Na2ThF6 | experimental | melting point 705 °C
CrF5 | experimental | melting point 30 °C
CoS (congruent) | experimental | melting point 1195 °C
SbI3 (crystals deposited from carbon disulphide solution) | experimental | melting point 165 °C
SO2 | experimental | melting point -72.5 °C
SnCl2 (orthorhombic) | experimental | melting point 246 °C
Tl (Im-3m, bcc) | experimental | melting point 302.5 °C
La2Rh7 (congruent) | experimental | melting point 1610 °C
Li2BeF4 | experimental | melting point 459.1 °C
NaAl(SO4)2(H2O)12 (cubic) | experimental | melting point 61 °C
SrSe2 (incongruent) | experimental | melting point 820 °C
Y (distilled metal) | experimental | melting point 1509 °C
Li3ZrF7 (congruent) | experimental | melting point 662 °C
Ta2O5 | experimental | melting point 1880 °C
HgIBr (orthorhombic) | experimental | melting point 229 °C
Ga | experimental | melting point 32 °C